Laboratory data

composition, source, Néel temperature [K]
Nd2Sn2O7, measured, 0.91
"CrVO4 (Cmcm, CrVO4 type, approximate)", measured, 50
Mn (γ), measured, 580
Mn3ZnN, measured, 183
KFeF3, measured, 113
YMnO3 (hexagonal), measured, 75
"NpAs (Fm-3m, NaCl type)", measured, 175
"Fe1.068Te (Fe sublattice, undoped)", measured, 67
"N2H6FeF5 (powder, three-dimensional ordering of chains)", measured, 9
"CeTe (Fm-3m, rocksalt)", measured, 2
SrCo0.5Mn0.5O3, measured, 34
"Dy3Ga5O12 (garnet, approximate value)", measured, 0.4
GdB4, measured, 42
Ce0.88Th0.12Cu2.2Si2, measured, 4.5
DyMo6S8, measured, 0.45
"LiCuVO4 (approximate, three-dimensional spiral order)", measured, 2.5
"UPt3 (P63/mmc, MgCd3 type, highly reduced ordered moment)", measured, 5
EuCo2P2, measured, 66.5
In4CrI6, measured, 2.9
"Nd (P63/mmc, α, dhcp, cubic sites)", measured, 7.5
"Mn3GaN (antiperovskite, on cooling, from volume jump at the antiferromagnetic transition)", measured, 290
"MnSb2O6 (powder, stable phase)", measured, 12
"TbFeO3 (perovskite, Fe sublattice ordering, slightly canted)", measured, 653
"Mn0.976Ru0.024 (polycrystal, α-Mn, approximate value)", measured, 135
Fe2As, measured, 357
"Mn3O(SeO3)3 (upper of two successive antiferromagnetic transitions, approximate)", measured, 45
Eu0.8La0.2Al2, measured, 14
Dy (antiferromagnetic to paramagnetic transition), measured, 176
"NiTiO3 (R-3, ilmenite)", measured, 23
Fe0.961Mn0.039Cl2, measured, 22.9
NpAs, measured, 172
DyNi2B2C (zero field), measured, 10.3